CsHgSbSe3 ($E_g$ = 1.65 eV) is a semiconductor. What is the band gap of SrHgGeSe4? It is around 2.42 eV. Hg3Se2Cl2 has a band gap of 3.2 eV. For Hg4Na, the band gap is zero.